## Zn (enthalpy of atomization)
Experimental results
cohesive energy: 131 kJ/mol

## As (enthalpy of atomisation at 298 K, 298 K)
Experimental results
cohesive energy: 302.5 kJ/mol